Ta3Be2
Band gap: 0 eV

ditantalum silicide
Band gap: 0 eV

KBa2Ta3O10
Band gap: 3.5 eV

zinc tantalate
Band gap: 4.36 eV

K3Ta3B2O12
Band gap: 4.0 eV

Tl3TaS4
Band gap: 2.6 eV

TaGe1.5Si0.5
Band gap: 0 eV

Y2Ta2O5N2
Band gap: 2.2 eV

Sr5Ta4O15
Band gap: 4.75 eV

MnTa4S8
Band gap: 0 eV